Measured properties

formula & method & solid solubility [per cm³] \\
\hline
Si (for Cr, 1623 K) & experiment & 1e+16 \\